Laboratory data

In the laboratory, Pb3O4 (P42/mbc, at 589 nm, minium) shows a refractive index of 2.4.
According to lab measurements, CaNd2Si2O8 (at 589 nm, hexagonal, in the basal plane) has a refractive index of 1.9.
According to lab measurements, Na2Cr2O7(H2O)2 (single listed value) has a refractive index of 1.7.
According to lab measurements, CaF2 (at 486 nm, 297 K) has a refractive index of 1.4.
In the laboratory, Ge22As20Se58 (amorphous, at 3000 nm) shows a refractive index of 2.5.
According to lab measurements, CuAl4(SO4)(OH)12(H2O)3 (at 589 nm, chalcoalumite, single listed index) has a refractive index of 1.5.
In the laboratory, BaSO4 (Pnma, at 589 nm, barite, greatest principal value) shows a refractive index of 1.6.
In the laboratory, Ca4B6O8Cl(OH)9 (at 589 nm, solongoite, extraordinary index; monoclinic, treated as uniaxial, along c) shows a refractive index of 1.5.
In the laboratory, RbClO4 (at 589 nm, orthorhombic, least principal value) shows a refractive index of 1.5.
In the laboratory, KH2PO4 (at 266 nm, in the basal plane, 298 K) shows a refractive index of 1.6.
In the laboratory, Gd2O3 (at 5000 nm) shows a refractive index of 1.8.
According to lab measurements, K2CrO4 (at 589 nm, middle principal value) has a refractive index of 1.7.
According to lab measurements, CaTiO3 (at 589 nm, perovskite, middle principal value) has a refractive index of 2.4.
According to lab measurements, LiNbO3 (at 1500 nm, along c) has a refractive index of 2.1.
According to lab measurements, Ba0.835Mg0.67Al10.33O17 (β''-alumina, in the basal plane) has a refractive index of 1.7.
In the laboratory, AlN (P63mc, at 413 nm, wurtzite, at 3 eV) shows a refractive index of 2.1.
In the laboratory, NH4HF2 (at 589 nm, orthorhombic, F5_8, greatest principal value) shows a refractive index of 1.4.
In the laboratory, ZnS (cubic or hexagonal not distinguished) shows a refractive index of 2.4.
According to lab measurements, NaAlSi3O8 (at 589 nm, biaxial negative form, least principal value) has a refractive index of 1.5.
According to lab measurements, Ca3Ga2(SiO4)3 (at 589 nm) has a refractive index of 1.8.
In the laboratory, CaPd(CN)4(H2O)5 (at 646 nm, orthorhombic, greatest principal value) shows a refractive index of 1.6.
According to lab measurements, CaS2O6(H2O)4 (at 589 nm, hexagonal, in the basal plane) has a refractive index of 1.6.
In the laboratory, Na2Sn(OH)6 (at 589 nm, hexagonal, in the basal plane) shows a refractive index of 1.6.
In the laboratory, GaP (at 1100 nm) shows a refractive index of 3.1.